Reported measurements

NaCl (extrinsic, low-temperature range, for Na) | lab-measured | activation energy of diffusion 0.77 eV
Si (interstitial solute, for Zn) | lab-measured | activation energy of diffusion 1.4 eV
GaAs (for Cu, 723 to 1023 K) | lab-measured | activation energy of diffusion 0.98 eV
KCl (doped with 61 ppm Sr2+, for K, 799 to 948 K) | lab-measured | activation energy of diffusion 0.79 eV
Si (interstitial Fe, for Fe) | lab-measured | activation energy of diffusion 0.69 eV
LaH3 (approximate value, x about 3, falls steeply with H content, for H) | lab-measured | activation energy of diffusion 0.15 eV
Cu (fcc, self-diffusion, approximate value, for Cu) | lab-measured | activation energy of diffusion 2.0815 eV
Si (indirect, inferred from gold diffusion assuming vacancy mechanism, for Si) | lab-measured | activation energy of diffusion 4.87 eV
Si (interstitial, for Au, 773 K) | lab-measured | activation energy of diffusion 0.4 eV
Ta (Im-3m, bcc, for O) | lab-measured | activation energy of diffusion 1.1401 eV
Si (interstitial, for Au) | lab-measured | activation energy of diffusion 0.387 eV
LuH0.05 (for H, 380 to 540 K) | lab-measured | activation energy of diffusion 0.574 eV
Mn0.35Pt0.65 (Pm-3m, L1_2 (Cu3Au type), Mn-rich, structural vacancies, for Mn, 1023 to 1283 K) | lab-measured | activation energy of diffusion 0.59 eV
Ge (for B, 873 to 1173 K) | lab-measured | activation energy of diffusion 4.59 eV
Ni (dilute solution, for W, 1373 to 1673 K) | lab-measured | activation energy of diffusion 3.11 eV
Nb (α, for D, 153 to 323 K) | lab-measured | activation energy of diffusion 0.123 eV